Experimental results

Experiment gives Eu (along a, 298 K) a linear thermal expansion coefficient of 35 10⁻⁶/K.